{"formula": "NaCl", "source": "experimental", "Schottky defect formation energy [eV]": 2.4}
{"formula": "RbBr (Fm-3m, NaCl structure)", "source": "experimental", "Schottky defect formation energy [eV]": 2.1}
{"formula": "KCl", "source": "experimental", "Schottky defect formation energy [eV]": 2.5}
{"formula": "PbBr2 (333 to 603 K)", "source": "experimental", "Schottky defect formation energy [eV]": 1.4}
{"formula": "NaCl (doped material)", "source": "experimental", "Schottky defect formation energy [eV]": 2.5}
{"formula": "LiF", "source": "experimental", "Schottky defect formation energy [eV]": 2.7}
{"formula": "LiF (673 to 973 K)", "source": "experimental", "Schottky defect formation energy [eV]": 2.4}
{"formula": "KI (from doped material)", "source": "experimental", "Schottky defect formation energy [eV]": 2.2}